Laboratory data

[measured] Ce (δ (bcc)): melting point = 798 °C
[measured] ZnGa2Se4 (incongruent): melting point = 1160 °C
[measured] ICl (β): melting point = 14 °C
[measured] LaBr3 (Ce-doped, approximate): melting point = 780 °C
[measured] H2S: melting point = -85 °C
[measured] LiBH4 (hexagonal): melting point = 287 °C
[measured] Pd3Pb2 (incongruent): melting point = 830 °C
[measured] Ta: melting point = 3000 °C